Experimental results

Task: give the experimental result for Cu (polycrystal, averaged literature data, extrapolated to 0 K with empirical linear temperature law, 0 K).
Answer: shear modulus 49.82 GPa

Q: What shear modulus has been measured for Sn (I41/amd, β-Sn (white))?
A: 19.9 GPa.

Q: What shear modulus has been measured for CdTe (F-43m)?
A: 14.2 GPa.

Q: What shear modulus has been measured for Al2O3 (R-3c, corundum)?
A: 166 GPa.

Q: What shear modulus has been measured for C (diamond, isotropic average from single-crystal constants, 298 K)?
A: 535.7 GPa.

Q: What shear modulus has been measured for Cu (approximate engineering value, 293 K)?
A: 46 GPa.

Task: give the experimental result for CaSO4(H2O)2 (gypsum, 298 K).
Answer: shear modulus 15.4 GPa

Task: give the experimental result for NaF.
Answer: shear modulus 31.4 GPa

Task: give the experimental result for CaO (Fm-3m, rock salt, Hill average of single-crystal constants, 298 K).
Answer: shear modulus 81.4 GPa

Q: What shear modulus has been measured for Mg1.84Fe0.16SiO4 (wadsleyite (β))?
A: 108.9 GPa.

Task: give the experimental result for AgBr (Fm-3m).
Answer: shear modulus 8.8 GPa

Q: What shear modulus has been measured for Fe (welded)?
A: 77 GPa.

Q: What shear modulus has been measured for Si (323 K)?
A: 66.8 GPa.

Task: give the experimental result for MgCO3 (R-3c, magnesite).
Answer: shear modulus 68 GPa

Task: give the experimental result for W.
Answer: shear modulus 173.6 GPa

Q: What shear modulus has been measured for V (bcc)?
A: 46.8 GPa.

Task: give the experimental result for Cu (Voigt average of single-crystal constants).
Answer: shear modulus 54.6 GPa

Q: What shear modulus has been measured for Nd (P63/mmc, α, double close-packed hexagonal, 300 K)?
A: 16.3 GPa.

Task: give the experimental result for CaSO4(H2O)2 (gypsum, aggregate average from single-crystal constants, 298 K).
Answer: shear modulus 15.4 GPa

Task: give the experimental result for Mg (hexagonal).
Answer: shear modulus 17.7 GPa

Task: give the experimental result for W (bcc, 298 K).
Answer: shear modulus 157 GPa

Q: What shear modulus has been measured for SiO2 (quartz, for shear mode of quartz microbalance plate, not isotropic average)?
A: 29.47 GPa.

Task: give the experimental result for Pt (polycrystal, wire).
Answer: shear modulus 61.022 GPa

Task: give the experimental result for Mg2SiO4 (Pnma, olivine, Hill average from single-crystal elastic constants, 298 K).
Answer: shear modulus 81.08 GPa